When GaAs (F-43m, at 10600 nm, zincblende, r41, unclamped) is measured, the Pockels coefficient is 1.51 pm/V.

When KH2PO4 (at 633 nm, r63, clamped) is measured, the Pockels coefficient is 8.15 pm/V.

Researchers measured KH2PO4 (r41) and found that its Pockels coefficient is 8.86 pm/V.

When LiNbO3 (at 630 nm, r22) is measured, the Pockels coefficient is 7 pm/V.

When CdS (at 10600 nm, r13) is measured, the Pockels coefficient is 2.45 pm/V.

When Sr0.75Ba0.25Nb2O6 (r13) is measured, the Pockels coefficient is 67 pm/V.

Researchers measured KH2PO4 (at 633 nm, r41, unclamped) and found that its Pockels coefficient is 8.77 pm/V.

When KNbO3 (at 632.8 nm, r33, unclamped) is measured, the Pockels coefficient is 63.3 pm/V.

Researchers measured LiTaO3 (at 633 nm, trigonal 3m, r22, unclamped) and found that its Pockels coefficient is -0.2 pm/V.

Researchers measured CdS (at 630 nm, hexagonal, class 6mm, r13) and found that its Pockels coefficient is 1.1 pm/V.

When Pb0.86La0.14(Zr0.3Ti0.7)0.965O3 (ceramic, r_c) is measured, the Pockels coefficient is 112 pm/V.

When ZnS (F-43m, at 633 nm, zincblende, r41, clamped) is measured, the Pockels coefficient is 1.6 pm/V.